Experimental results

SnO (α, bulk sample, for Sn, 295 K) | measured | quadrupole splitting 1.3 mm/s
Sn3O(OH)2SO4 (for Sn, 77 K) | measured | quadrupole splitting 2 mm/s
Y2Fe14B (8j1 site, for Fe, 298 K) | measured | quadrupole splitting 0.11 mm/s
Fe7Si8O22(OH)2 (grunerite, Fe2+ at M(4), for Fe, 77 K) | measured | quadrupole splitting 1.5 mm/s
FeOOH (Cmcm, lepidocrocite (γ), for Fe, 298 K) | measured | quadrupole splitting 0.6 mm/s
CaFe3Si2O8(OH) (ilvaite, Fe2+, area fraction 0.27, for Fe, 298 K) | measured | quadrupole splitting 2.5 mm/s
Na3Fe(CN)5NH3(H2O) (for Fe, 298 K) | measured | quadrupole splitting 0.67 mm/s
Fe16N2 (α'', Fe site, 2nd neighbour of N, for Fe, 293 K) | measured | quadrupole splitting 0.09 mm/s
Lu2Fe14B (16k2 site, for Fe, 298 K) | measured | quadrupole splitting 0.08 mm/s
Fe3B7O13Br (powder, boracite, site A, for Fe, 4.2 K) | measured | quadrupole splitting 3.1 mm/s
(Y0.85Ca0.15)(SrBa)Cu2.49Fe0.01(BO3)0.50O5.50 (P4/mmm, polycrystal, species I, Fe with B near neighbour, for Fe, 298 K) | measured | quadrupole splitting 1.5 mm/s
Fe4N (film, γ', 21.9 T sextet, for Fe, 298 K) | measured | quadrupole splitting 0.39 mm/s
FeAl2O4 (spinel, Fe2+, composition close to FeAl2O4, for Fe, 298 K) | measured | quadrupole splitting 1.6 mm/s
Y3Fe5O12 (garnet, octahedral Fe3+ site, half e2qQ, 55 kG field along [111], for Fe) | measured | quadrupole splitting 0.46 mm/s
Rb2RuCl5(NO) (for Ru, 4.2 K) | measured | quadrupole splitting 0.24 mm/s
SmCo2Fe2B (6i site, for Fe, 298 K) | measured | quadrupole splitting 1.1 mm/s
AlFeF5(H2O)2 (Fe2+, single-site fit, for Fe, 293 K) | measured | quadrupole splitting 2.4 mm/s
YBa2Cu2.955Fe0.045O7 (orthorhombic, site C, oxygen content nominally 7, for Fe) | measured | quadrupole splitting 1.1 mm/s
(Mg0.93Fe0.07)3Si2O5(OH)4 (chrysotile, octahedral Fe2+, for Fe, 298 K) | measured | quadrupole splitting 2.7 mm/s
Fe5Zn21 (F-43m, gamma-1, site B, nominal composition, for Fe) | measured | quadrupole splitting 0.56 mm/s
Fe2Si4O10(OH)2 (ferripyrophyllite, octahedral Fe3+, M2 site, for Fe, 298 K) | measured | quadrupole splitting 0.22 mm/s
ZnS (F-43m, sphalerite, 1-5% Fe impurity, doublet, for Fe, 300 K) | measured | quadrupole splitting 0.6 mm/s
KMg3AlSi3O10(OH)2 (phlogopite, Fe2+ substituent, cis octahedral site, for Fe, 298 K) | measured | quadrupole splitting 2.6 mm/s
Mg0.9Fe0.1SiO3 (orthopyroxene, Fe2+ at octahedral M1 site, for Fe, 298 K) | measured | quadrupole splitting 2.5 mm/s